- S (amorphous, 173.2 K): thermal conductivity (lab-measured) 0.18 W/(m K)
- SiC (ceramic, α, sintered): thermal conductivity (lab-measured) 125.6 W/(m K)
- CsPbI3: thermal conductivity (lab-measured) 0.3 W/(m K)
- CeO2 (ceramic, cubic, 1400 K): thermal conductivity (lab-measured) 1.2 W/(m K)
- SnS (total, undoped, in-plane axis, along b, 873 K): thermal conductivity (lab-measured) 0.67 W/(m K)
- MgCO3 (magnesite, 293 K): thermal conductivity (lab-measured) 4.6 W/(m K)
- Zn (99.995% purity): thermal conductivity (lab-measured) 120 W/(m K)
- NbC: thermal conductivity (lab-measured) 30 W/(m K)
- Bi (along c, 298 K): thermal conductivity (lab-measured) 5 W/(m K)
- Pb (99.73% Pb, 298 K): thermal conductivity (lab-measured) 34.8 W/(m K)
- Sn (at STP): thermal conductivity (lab-measured) 64 W/(m K)
- LiYF4 (along c, 298 K): thermal conductivity (lab-measured) 7.2 W/(m K)